compound	Debye temperature (lab-measured) [K]
PbTe (Fm-3m, rock-salt, 300 K)	130
Tm (low-temperature limit (0 K))	200
Cu (Fm-3m, fcc, diffraction)	310
Ti0.27V0.73 (β (bcc), from measured elastic constants by VRH averaging, elastic)	369
PbF2	237
Rb (bcc, calorimetric, 0 K)	54
V (bcc)	380
Nb (Im-3m, bcc)	265
Mn (from low-temperature heat capacity, calorimetric)	410
BN (P63mc, wurtzite, low-temperature limit, from phonon density of states)	2030
FeS2 (Pa-3, pyrite, calorimetric)	645
Cu (from heat capacity at T near half the Debye temperature, calorimetric)	310
Er (low-temperature limit (0 K))	189
NaI (Fm-3m, rocksalt, harmonic high-temperature limit, calorimetric)	195
H2 (solid, ortho-hydrogen, for T near half the Debye temperature, calorimetric)	105
PtSb2 (Pa-3, pyrite, approximate, calorimetric, 0 K)	330